Laboratory data

## Cr3C2
Experimental results
thermal conductivity: 0.19 W/(cm K)

## AlN (P63mc, wurtzite, synthetic crystal, oxygen 3e20 per cm3, sample 2, 300 K)
Experimental results
thermal conductivity: 2 W/(cm K)

## Au (fcc, 298 K)
Experimental results
thermal conductivity: 3.1 W/(cm K)

## BeO (ceramic, 298 K)
Experimental results
thermal conductivity: 1.6 W/(cm K)